Er5(BO3)2F9 (C2/c, mean in BO3 group, for B-O, 293 K) by measurement -> bond length 1.408 Å